The band gap is 0 eV for MgMo6S8 and 0 eV for Ti0.625Mo0.375.